Laboratory data

| composition | core-level binding energy [eV], measured |
|---|---|
| Pb (5p3/2, for Pb) | 82 |
| Mo0.85Re0.15S2 (2p3/2, S connected to a Re atom, for S) | 161.7 |
| LiBr (1s, for Li) | 56.6 |
| Mn3B4 (powder, Mn 2p1/2, C 1s reference at 284 eV, for Mn) | 653.6 |
| K2Pd(SCN)4 (2p, for S) | 162.5 |
| FePO4 (2p3/2; sample contains water of crystallization, for P) | 133.7 |
| Eu(IO3)3 (3d5/2, relative to vacuum level, for Eu) | 1143 |
| Na4Al3Si3O12Cl (sodalite, 1s, Si/Al 1.05, for O) | 530.9 |
| Gd (4d5/2, for Gd) | 142.6 |
| Cs (3p3/2, for Cs) | 1003 |
| Bi2WO6 (powder, orthorhombic Aurivillius, 4f7/2, C-doped sample calcined at 500 C, for W) | 34.93 |
| ZnFe2O4 (2p1/2, for Fe) | 724.5 |
| Au (4d3/2, for Au) | 353.1 |
| Pb (5p3/2, for Pb) | 86 |
| Ru (2p1/2, for Ru) | 2967.5 |
| Pb (monolayer, 4f7/2, 0.9 ML Pb on Au after 380 C anneal, for Pb) | 136.8 |